Reported measurements

NaN3 (298 K) by measurement -> heat capacity 80 J/(mol K)
CaAl2O4 (powder, 298 K) by measurement -> heat capacity 118 J/(mol K)